Experiments find that Cu (at 650 nm) has a refractive index of 0.1074.
Experiment gives KAlSiO4 (at 589 nm, orthorhombic, greatest principal value) a refractive index of 1.537.
Experiments find that Na2HAsO4(H2O)7 has a refractive index of 1.462.
Experiments find that CaF2 (at 3000 nm) has a refractive index of 1.4175.